Values from experiment

In the laboratory, CrN (bulk sample) shows a Néel temperature of 274.41 K.
According to lab measurements, KFe4(OH)4(AsO4)3(H2O)8 (approximate) has a Néel temperature of 6 K.
According to lab measurements, MnS (F-43m, β, zinc blende, approximate value) has a Néel temperature of 100 K.
According to lab measurements, Cs0.8Fe1.6Se2 has a Néel temperature of 480 K.
According to lab measurements, MnF2 (P42/mnm, rutile) has a Néel temperature of 67.7 K.
According to lab measurements, ZnFe2O4 (cubic spinel) has a Néel temperature of 9 K.
In the laboratory, Rb2MnF4 (I4/mmm, tetragonal) shows a Néel temperature of 38 K.
According to lab measurements, EuTe (Fm-3m, rock-salt) has a Néel temperature of 9.8 K.
According to lab measurements, KMnF3 (canted, weak ferromagnet) has a Néel temperature of 88.3 K.
In the laboratory, TbFeO3 (perovskite, rare-earth sublattice ordering, not Fe) shows a Néel temperature of 3.2 K.
In the laboratory, MnCl2(H2O)4 (in 4 kOe field along c, not zero field) shows a Néel temperature of 1.51 K.
According to lab measurements, Ca2MnO4 (I41/acd, layered perovskite, approximate) has a Néel temperature of 113 K.
According to lab measurements, FeWO4 (wolframite) has a Néel temperature of 76 K.
According to lab measurements, Cr0.983Fe0.017 has a Néel temperature of 288 K.
According to lab measurements, BiCrO3 (C2/c, monoclinic) has a Néel temperature of 110 K.
According to lab measurements, MnO has a Néel temperature of 120 K.
In the laboratory, HoFeO3 (ordering of Ho moments only, not Fe) shows a Néel temperature of 6.5 K.
According to lab measurements, V3S4 has a Néel temperature of 9 K.
According to lab measurements, MnO (face-centred cubic) has a Néel temperature of 116 K.
According to lab measurements, BiFeO3 (perovskite, bulk, approximate) has a Néel temperature of 643 K.
In the laboratory, CuSO4(H2O)5 (Cu chain sublattice at (0,0,0), ordering in applied field) shows a Néel temperature of 0.1 K.
According to lab measurements, Mn11Si19 (tetragonal) has a Néel temperature of 42 K.
In the laboratory, FeTiO3 (ilmenite, approximate; ilmenite phase in lunar breccia) shows a Néel temperature of 56 K.
According to lab measurements, Gd3Pd4 (Pu3Pd4 type) has a Néel temperature of 18 K.
According to lab measurements, Ca2CoSi2O7 has a Néel temperature of 5.7 K.
In the laboratory, NdB6 (A-type collinear antiferromagnetic) shows a Néel temperature of 8 K.
According to lab measurements, K2FeCl5(H2O) (Pnma) has a Néel temperature of 14 K.
According to lab measurements, CrVO4 (CrVO4 type) has a Néel temperature of 50 K.
According to lab measurements, Au5Mn2 (C2/m, monoclinic) has a Néel temperature of 353 K.
According to lab measurements, FeSO4F (tavorite) has a Néel temperature of 100 K.
According to lab measurements, K2ReCl6 has a Néel temperature of 12.4 K.
According to lab measurements, YBa2Cu2.98Fe0.02O6.2 (upper transition, k=[1/2,1/2,0]; reorders at lower T) has a Néel temperature of 410 K.